Laboratory data

SmS (Fm-3m, rocksalt, semiconducting (black) phase) | experimental | unit cell a = 5.97 Å
Nd3Ga5O12 (garnet, 298 K) | experimental | unit cell a = 12.509 Å
Y2Fe6.55Al10.45 (R-3m, Th2Zn17 type) | experimental | unit cell a = 8.81 Å, c = 12.77 Å
Y2PbS4 (orthorhombic) | experimental | unit cell a = 7.93 Å, b = 28.697 Å, c = 12.051 Å
Ba2Si3O8 (monoclinic) | experimental | unit cell c = 13.94 Å
Sm0.36Ca0.554Sr0.086MnO3 (300 K) | experimental | unit cell a = 5.355 Å, b = 5.372 Å, c = 7.569 Å
Ce2(WO4)3 | experimental | unit cell a = 7.817 Å, b = 11.724 Å, c = 11.629 Å
K3Mn2F7 (tetragonal) | experimental | unit cell a = 4.19 Å, c = 21.66 Å
PbS (Fm-3m, galena, 468 K) | experimental | unit cell a = 5.957 Å
Tb2Ir3Ge5 (U2Co3Si5 type) | experimental | unit cell a = 10.122 Å
Zn4CoTeO8 (cubic) | experimental | unit cell a = 8.56 Å
LuAlO3 (P63/mmc) | experimental | unit cell a = 3.614 Å, c = 10.5 Å
CeO2 | experimental | unit cell a = 5.41 Å
Pr (α (hcp)) | experimental | unit cell a = 3.672 Å, c = 11.833 Å
NiTe2 (melonite) | experimental | unit cell a = 3.83 Å, c = 5.25 Å
CaI2 (P-3m1) | experimental | unit cell a = 4.489 Å, c = 6.974 Å
KMgCl3(H2O)6 (carnallite) | experimental | unit cell a = 9.56 Å, b = 16.05 Å, c = 22.56 Å
LuBi (Fm-3m, NaCl type) | experimental | unit cell a = 6.156 Å
Yb4Sn2S9 (orthorhombic Pmcb) | experimental | unit cell a = 4.06 Å, b = 15.6 Å, c = 11.28 Å
Li2O (cF12) | experimental | unit cell a = 4.63 Å
WO3 (pseudo-orthorhombic cell) | experimental | unit cell a = 7.278 Å
Co1.25Ge0.25Al1.5O4 (Fd-3m, spinel) | experimental | unit cell a = 8.156 Å
Fe (γ (fcc), 1185 K) | experimental | unit cell a = 3.633 Å
Hf2Cu (I4/mmm, MoSi2 type) | experimental | unit cell a = 3.17 Å, c = 11.133 Å
Na3Sb (P63/mmc, Na3As type) | experimental | unit cell a = 5.366 Å
(WCl4(NSCl))2 (P21/n setting, 291 K) | experimental | unit cell a = 15.23 Å, b = 9.04 Å, c = 5.83 Å
LuH3 (hcp) | experimental | unit cell a = 3.57 Å, c = 6.41 Å
IrS2Cl7 | experimental | unit cell a = 12.11 Å, c = 7.96 Å
HfC0.90 (299 K) | experimental | unit cell a = 4.638 Å
La0.90Sr0.10FeO3 (powder) | experimental | unit cell a = 5.552 Å, b = 7.844 Å, c = 5.551 Å
Na2ZrSi4O11 (vlasovite, monoclinic, above 29 C) | experimental | unit cell a = 10.98 Å, b = 10 Å, c = 8.52 Å
ZnMnGaO4 (Fd-3m, cubic spinel) | experimental | unit cell a = 8.32 Å